{"formula": "CaO (for Ca, 1173 to 1673 K)", "source": "experimental", "activation energy of diffusion [kJ/mol]": 339.1}